Experimental results

[lab-measured] W (conductivity, zero frequency, 298 K): resistivity = 5.49 μΩ cm